Measured properties

formula & method & linear thermal expansion coefficient [10⁻⁶/K] \\
\hline
Al2O3 (mean, 293 to 973 K) & experiment & 8 \\
HfO2 (monoclinic, along a, 301 to 767 K) & experiment & 6.2 \\
SiO2 (amorphous, fused quartz glass) & experiment & 0.6 \\
Ni (700 K) & experiment & 16.4 \\
Ni3Nb (1173 K) & experiment & 18.6 \\
PuO2 (Fm-3m, fluorite, 293 to 1273 K) & experiment & 11.4 \\
Al2O3 (ceramic, commercial sintered alumina, >99.5 wt% Al2O3, 293 to 373 K) & experiment & 5.4 \\
Au0.899Pt0.101 (composition converted from wt%, 1073 K) & experiment & 14.72 \\